Reported measurements

As measured, LiTaO3 (largest reported component) is found to have a Pockels coefficient of 30 pm/V.